Values from experiment

composition & method & density [g/cm³] \\
\hline
Zr0.944Y0.056O1.972 (tetragonal, 2.9 mol% Y2O3 stabilised (Y-TZP), full density) & experiment & 6.1 \\
BaFe7O11 (R-3m, Y-type hexagonal ferrite) & experiment & 5.39 \\
CaB3O4(OH)3(H2O) (P21/c, colemanite, X-ray density, 298 K) & experiment & 2.4194 \\
Mg(PH2O2)2(H2O)6 (tetragonal, 285 K) & experiment & 1.59 \\
Ir (at STP) & experiment & 22.56 \\
Nb3Sn (Pm-3n, Cr3Si type, from X-ray cell) & experiment & 8.92 \\
Pb6(BO3)2(WO4)O2 (Cmcm, calculated from crystal cell) & experiment & 7.948 \\
(UO3)4(H2O)9 (schoepite) & experiment & 4.8 \\
HgBr2 (Cmc21) & experiment & 6.05 \\
CoAsS (Pca21, cobaltite, calculated from X-ray cell) & experiment & 6.335 \\
BeS (ZnS type) & experiment & 2.36 \\
ZnS (F-43m, zincblende, pure material) & experiment & 4.06 \\
PbMoO4 (wulfenite) & experiment & 6.8 \\
Fe0.542Ni0.458 (47% Ni, taken as weight percent) & experiment & 8.25 \\
AgP3 & experiment & 3.881 \\
Cr (specific gravity at 60/60 F) & experiment & 7.1 \\